Measured properties

Mo ((211) face, relative to emitter average) by measurement -> work function 4.58 eV